Values from experiment

As measured, GaSb (F-43m, 1e+17 carriers per cm³, zincblende, 77 K) is found to have a hole mobility of 2400 cm²/(V s).
As measured, BeTe (F-43m, zincblende, 298 K) is found to have a hole mobility of 20 cm²/(V s).